Experimental results

composition	band gap (measured) [eV]
CuIn(Se0.23S0.77)2 (film)	1.43
ZnO (bulk, listed as optical band gap)	3.35
Cu2O (Pn-3m, cuprite, direct, approximate value)	2.0
NiO (most typical of reported values)	3.6
SiC (cubic, indirect, low temperature)	2.4
C (diamond, 298 K)	5.33
GaP (F-43m, zincblende, 77 K)	2.34
Tl2GeS3	2.3
HfO2	5.78
CdS (0 K)	2.58
TlI	2.79
Si (film, strained epitaxial film on sapphire, slightly amorphised, surface photovoltage spectroscopy)	1.1
PbTe (interband magnetoabsorption, 1.8 K)	0.19
C (diamond, CVD synthetic, 300 K)	5.47
SiC (P63mc, 4H, excitonic energy gap, 4.2 K)	3.27
CdSiAs2 (I-42d, chalcopyrite, at Γ)	1.55
CdTe (grown from zone-refined precursors, 300 K)	1.5
GaP (F-43m, zincblende, 300 K)	2.25
NaK3Sn3Se8 (tetragonal)	2.2
Cu2CeTe3 (conductivity and diffuse reflection)	0.4
Al2O3	8.86
SiC (α, indirect)	2.8
GaSb (F-43m, zincblende, direct, cryogenic temperature)	0.82
GaP (F-43m, zincblende, indirect)	2.35
AlAs (F-43m, indirect)	2.16
TiO2	3.05
InSb (direct, extrapolated to 0 K, 0 K)	0.24
Cd4GeSe6 (direct, photocurrent quantum yield spectra)	1.77
Cs2SnS14	2.44
CdTe (F-43m, zincblende, direct, 4 K)	1.61
Hg0.82Cd0.18Te (300 K)	0.15
Si (optical absorption edge, 0 K)	1.15